Measured properties

## Ag (at least 99.9% pure, 10 K)
Measured results
thermal conductivity: 168 W/(cm K)

## Sb (rhombohedral, 298 K)
Measured results
thermal conductivity: 0.24 W/(cm K)

## KH2PO4 (tetragonal, along a, 253 K)
Measured results
thermal conductivity: 0.019 W/(cm K)

## Nb (70 K)
Measured results
thermal conductivity: 0.61 W/(cm K)

## Hg (solid, along c)
Measured results
thermal conductivity: 0.4 W/(cm K)

## BaF2 (370 K)
Measured results
thermal conductivity: 0.1 W/(cm K)

## Nb (373 K)
Measured results
thermal conductivity: 0.54 W/(cm K)

## Ti (323 K)
Measured results
thermal conductivity: 0.15 W/(cm K)

## Si (film, LPCVD polycrystalline film)
Measured results
thermal conductivity: 0.3 W/(cm K)

## HgTe (lattice part, 300 K)
Measured results
thermal conductivity: 0.019 W/(cm K)

## MgO (311.7 K)
Measured results
thermal conductivity: 0.48 W/(cm K)

## Al2O3 (R-3c, corundum, along a, 315.6 K)
Measured results
thermal conductivity: 0.3 W/(cm K)

## Zr (298 K)
Measured results
thermal conductivity: 0.26 W/(cm K)

## Ni (purity at least 99.9%, 2 K)
Measured results
thermal conductivity: 1.3 W/(cm K)

## Mn1.41Fe1.59O4 (zero applied field; composition from metal analysis, along [-410], 10.6 K)
Measured results
thermal conductivity: 0.0069 W/(cm K)

## Ni (973 K)
Measured results
thermal conductivity: 0.72 W/(cm K)

## NiO (310 K)
Measured results
thermal conductivity: 0.37 W/(cm K)

## Ni (purity at least 99.9%, 5 K)
Measured results
thermal conductivity: 3.2 W/(cm K)

## Cd (purity at least 99.9%, 100 K)
Measured results
thermal conductivity: 1 W/(cm K)

## Ag (298 K)
Measured results
thermal conductivity: 4.2 W/(cm K)

## Ta (body-centered cubic, 293 K)
Measured results
thermal conductivity: 0.54 W/(cm K)

## Sn (high-purity specimen, 200 K)
Measured results
thermal conductivity: 0.73 W/(cm K)

## Ni (99.94% Ni, vacuum-melted, 573 K)
Measured results
thermal conductivity: 0.64 W/(cm K)

## N2 (solid, solid nitrogen, approximate value, 50 K)
Measured results
thermal conductivity: 0.002 W/(cm K)